Measured properties

Q: What Debye temperature has been measured for CuInS2 (I-42d, chalcopyrite, low-temperature limit, T to 0 K)?
A: 273 K.

Task: give the experimental result for Ga (low-temperature value).
Answer: Debye temperature 320 K

Task: give the experimental result for NaCl (bulk value).
Answer: Debye temperature 321.5 K

Task: give the experimental result for Zn3As2 (tetragonal, 120 K).
Answer: Debye temperature 275 K

Q: What Debye temperature has been measured for In (from room-temperature elastic constants, elastic, 298 K)?
A: 90 K.

Q: What Debye temperature has been measured for Zn (fit to heat capacity over a wide temperature range, pre-1926 data, calorimetric)?
A: 235 K.

Task: give the experimental result for Fe (from recoilless fraction, mean-square displacement, 78 to 293 K).
Answer: Debye temperature 358 K

Task: give the experimental result for Mn (fit where heat capacity is half the Dulong-Petit value, calorimetric).
Answer: Debye temperature 400 K

Q: What Debye temperature has been measured for MgAl2O4 (elastic, 298 K)?
A: 863 K.

Task: give the experimental result for La (calorimetric, 298 K).
Answer: Debye temperature 135 K

Q: What Debye temperature has been measured for CsBr?
A: 145 K.

Q: What Debye temperature has been measured for Mn (α, calorimetric)?
A: 409 K.